## Ho (298 K)
Measured results
standard entropy: 75 J/(mol K)

## TlCl3 (C2/m, monoclinic, 298 K)
Measured results
standard entropy: 152.3 J/(mol K)

## KI (298 K)
Measured results
standard entropy: 104.35 J/(mol K)

## Sb (R-3m, α-As type, 298 K)
Measured results
standard entropy: 45.522 J/(mol K)